Reported measurements

compound	refractive index (experimental)
Ge (at 8000 nm)	4.01
Ca2Cu2Si3O10(H2O)2 (at 589 nm, kinoite, single value)	1.665
Fe2O3 (hematite, in the basal plane)	2.95
GaN (P63mc, film, at 600 nm, wurtzite, in the basal plane)	2.39
NaAl3(PO4)2(OH)4 (at 589 nm, brazilianite, birefringent, single value)	1.6
TiO2 (I41/amd, at 589 nm, anatase, polarization-averaged)	2.537
ZnS (F-43m, at 589 nm, sphalerite, yellow light)	2.3692
ZnSe (F-43m, at 546 nm, zincblende, 298 K)	2.654
MgSO4(H2O)7 (at 589 nm, epsomite, least principal value)	1.433
SrMoO4 (I41/a, approximate, Pr-doped laser crystal, in the basal plane)	1.878
ZnS (film, at 532.25 nm, evaporated, fine-grained polycrystalline)	2.404
(NH4)2Mg(CrO4)2(H2O)6 (at 589 nm, greatest principal value)	1.6531